Q: What unit cell has been measured for Mn (cubic, room-temperature phase, 293 K)?
A: a = 8.912 Å.

Q: What unit cell has been measured for Sr3ZnNb2O9 (P-3m1, 1:2 ordered hexagonal perovskite)?
A: a = 5.66 Å, c = 6.95 Å.

Q: What unit cell has been measured for Ag2Se (orthorhombic)?
A: a = 4.333 Å, b = 7.062 Å, c = 7.764 Å.

Q: What unit cell has been measured for HoCo4B (P6/mmm, CeCo4B type, 298 K)?
A: c = 6.873 Å.